Experimental results

| formula | resistivity [μΩ cm], measured |
|---|---|
| Cu0.284Ni0.716 (30 wt% Cu, 300 K) | 42.34 |
| Pd2Si (film, thin film formed by beam-annealing metal on silicon) | 39 |
| Zn (conductivity, 273 K) | 5.56 |
| Ni (commercial purity, annealed sheet) | 6.85 |
| Cu (RRR 50, zero field, 293 K) | 1.714 |
| Rb (conductivity, solid, 291 K) | 12 |
| C (graphite, electrical conductivity, in the basal plane) | 40 |
| W (Im-3m, bcc, 273 K) | 4.89 |
| Sc (electrical conductivity, 273 K) | 58.8 |
| Pr (polycrystal, 293 K) | 66.7 |
| Cu0.480Ni0.520 (polycrystal, 350 K) | 49.73 |
| CoSi2 (high-purity bulk) | 10 |
| Mn (α, residual resistivity subtracted, 150 K) | 132 |
| Cu (673 K) | 4.4 |
| Co70.5Fe4.5Si10B15 (amorphous) | 150 |
| Ta (2773 K) | 102 |
| Cu0.796Pd0.204 (70 wt% Cu, 350 K) | 17.41 |
| Ag (573 K) | 3.33 |
| Cu0.354Au0.646 (273 K) | 12.75 |
| CeFeAsO (300 K) | 4900 |
| Mn (polycrystal, gamma, tetragonal, electrolytic, may contain hydrogen) | 45 |
| Fe0.764Al0.236 | 90 |
| Tm (P63/mmc, hcp, along c, 298 K) | 47.2 |
| As (ideal, residual resistivity subtracted, 80 K) | 4.5 |